Laboratory data

In the laboratory, ZnSe (F-43m, sphalerite) shows a Abbe number of 8.2.
In the laboratory, KH2PO4 (in the basal plane) shows a Abbe number of 57.